{"formula": "ZnO (donor, electron-irradiated, approximate, for Zn interstitial)", "source": "lab-measured", "defect level below the conduction band [meV]": 30}
{"formula": "GaAs (donor, approximate, for Si)", "source": "lab-measured", "defect level below the conduction band [meV]": 6}
{"formula": "GaAs (shallow donor, for S)", "source": "lab-measured", "defect level below the conduction band [meV]": 5.9}
{"formula": "SiC (film, cubic, donor, Al-doped film, N assignment not confirmed by hyperfine structure, for N)", "source": "lab-measured", "defect level below the conduction band [meV]": 54}
{"formula": "C (Fd-3m, film, diamond, donor, ground state 1s(A1), optical transition energies plus effective-mass binding energies of excited states, for P)", "source": "lab-measured", "defect level below the conduction band [meV]": 604}
{"formula": "ZnSe (F-43m, zincblende, donor, Se site, 1s ground state, for F)", "source": "lab-measured", "defect level below the conduction band [meV]": 29}
{"formula": "Ga2O3 (film, 3.2e+15 carriers per cm³, β, donor, activation energy falls with doping, for Si)", "source": "lab-measured", "defect level below the conduction band [meV]": 45}
{"formula": "Ge (donor, +/0, substitutional, for Sb)", "source": "lab-measured", "defect level below the conduction band [meV]": 10}
{"formula": "GaAs (donor, III site, for Si)", "source": "lab-measured", "defect level below the conduction band [meV]": 5.8}
{"formula": "Ga2O3 (C2/m, film, 9.6e+15 carriers per cm³, β, donor, activation energy at this electron density, for Si)", "source": "lab-measured", "defect level below the conduction band [meV]": 46}
{"formula": "Si (donor, 1s(A1) ground state, for Bi)", "source": "lab-measured", "defect level below the conduction band [meV]": 71}
{"formula": "Si (singly ionized donor, tentative assignment, for Se pair)", "source": "lab-measured", "defect level below the conduction band [meV]": 390}
{"formula": "Si (donor, Si site, for P)", "source": "lab-measured", "defect level below the conduction band [meV]": 45}
{"formula": "Ge (for Mn, 30 to 400 K)", "source": "lab-measured", "defect level below the conduction band [meV]": 370}
{"formula": "GaAs (F-43m, zincblende, donor, As site, 1s ground state, for Se)", "source": "lab-measured", "defect level below the conduction band [meV]": 5.8}
{"formula": "Si (donor, ground state, for Sb)", "source": "lab-measured", "defect level below the conduction band [meV]": 43}
{"formula": "InP (donor, for Se)", "source": "lab-measured", "defect level below the conduction band [meV]": 7}
{"formula": "Ge (substitutional double donor, singly ionised state D+ (+/++), for Se)", "source": "lab-measured", "defect level below the conduction band [meV]": 512}
{"formula": "Ge (donor, for Bi)", "source": "lab-measured", "defect level below the conduction band [meV]": 13}
{"formula": "SiC (P63mc, 6H, donor, cubic site, for N)", "source": "lab-measured", "defect level below the conduction band [meV]": 125}
{"formula": "GaAs (zincblende, donor, Ga site, 1s ground state, for Ge)", "source": "lab-measured", "defect level below the conduction band [meV]": 5.9}
{"formula": "Si (double donor, second level, annealed 7.5 h, 1e15 cm-3 thermal donors, for oxygen thermal donor)", "source": "lab-measured", "defect level below the conduction band [meV]": 120}
{"formula": "ZnSe (donor, for In)", "source": "lab-measured", "defect level below the conduction band [meV]": 28}
{"formula": "SiC (P63mc, 6H, acceptor, k2 site, for V)", "source": "lab-measured", "defect level below the conduction band [meV]": 780}
{"formula": "SiC (P63mc, 4H, donor, hexagonal-like site, for N)", "source": "lab-measured", "defect level below the conduction band [meV]": 66}
{"formula": "ZnO (donor, second ionization, approximate, for O vacancy)", "source": "lab-measured", "defect level below the conduction band [meV]": 330}
{"formula": "SiC (P63mc, 6H, donor, first cubic site, for N)", "source": "lab-measured", "defect level below the conduction band [meV]": 138}
{"formula": "Si (assignment less definite, for aluminium-vacancy pair)", "source": "lab-measured", "defect level below the conduction band [meV]": 480}
{"formula": "Si (double donor, singly ionized (+/2+), ground state 1s(A1), isolated tetrahedral site, for Se)", "source": "lab-measured", "defect level below the conduction band [meV]": 593}
{"formula": "Ge (donor, for O)", "source": "lab-measured", "defect level below the conduction band [meV]": 200}
{"formula": "SiC (cubic, donor, isolated substitutional on C site, for N)", "source": "lab-measured", "defect level below the conduction band [meV]": 54}
{"formula": "ZnS (donor, for Al)", "source": "lab-measured", "defect level below the conduction band [meV]": 180}